Experimental results

## W (α, bcc)
Experimental results
linear thermal expansion coefficient: 4.5 10⁻⁶/K

## SiO2 (amorphous, fused silica, 273 to 473 K)
Experimental results
linear thermal expansion coefficient: 0.58 10⁻⁶/K